Values from experiment

formula	core-level binding energy (measured) [eV]
Sc (L2 (2p1/2), relative to Fermi level, for Sc)	402.1
MoS2 (film, 2p1/2, on epitaxial graphene/SiC, for S)	164